Reported measurements

formula & method & monoclinic angle β [°] \\
\hline
Ge(SeO3)2 (α, monoclinic) & experiment & 90.995 \\
CsHoP2O7 & experiment & 104.18 \\
KGaSnSe4 (β, monoclinic, composition K0.996Ga1.038Sn0.963Se4) & experiment & 98.653 \\
Zr(HAsO4)2(H2O) (powder, α) & experiment & 111.5 \\
Pb5SO8 (monoclinic) & experiment & 90.9 \\
CaSnSiO5 (malayaite, synthetic) & experiment & 113.71 \\
TeMo5O16 (monoclinic, approximate value) & experiment & 90.85 \\
Nb7P4 (monoclinic) & experiment & 104.7 \\
Li9Al4 & experiment & 107.67 \\
Sm2(SO4)3(H2O)8 & experiment & 102.22 \\
Gd(OH)2Cl (1s monoclinic) & experiment & 110.68 \\
SrVF5 (SrFeF5 type) & experiment & 95.3 \\
(PbSe)1.14(NbSe2)2 (powder, monoclinic misfit layer, PbSe sublattice) & experiment & 93.1 \\
NaCr(SiO3)2 (ureyite, clinopyroxene) & experiment & 107.2 \\
ReO(OTeF5)5 & experiment & 107.5 \\
KNa2YSi8O19(H2O)5 (monteregianite-(Y)) & experiment & 93.85 \\
BaNa3CaFe14Al(PO4)12(OH)2 (sigismundite) & experiment & 105.73 \\
Pb7Sb8S19 (heteromorphite) & experiment & 90.92 \\
MgP4O11 & experiment & 110.89 \\
RbInP2O7 (NaFeP2O7 (I) type) & experiment & 105.42 \\
Th2(PO4)2(HPO4)(H2O) & experiment & 107.24 \\
Ho(OH)WO4 (monoclinic P21/c) & experiment & 114.74 \\
Pu (α, mP16, 298 K) & experiment & 101.78 \\
Pu (α, 298 K) & experiment & 101.8 \\